TiB2 (ceramic, hot hardness series, 873 K) | measured | hardness 14 GPa
ZrB2 (ceramic, hot hardness series, 573 K) | measured | hardness 12 GPa
Nb2O5 (amorphous, film, dual ion beam sputtered, as deposited) | measured | hardness 5.6 GPa
GaP ((111) face) | measured | hardness 7.73 GPa
ScN (Fm-3m, rock-salt) | measured | hardness 21 GPa
TiB2 (ceramic, hot hardness series, 1173 K) | measured | hardness 7 GPa
ZnSe ((111) face) | measured | hardness 1.1 GPa
VN (Fm-3m, NaCl type, indentation) | measured | hardness 13.1 GPa
FeO (indentation) | measured | hardness 5.4 GPa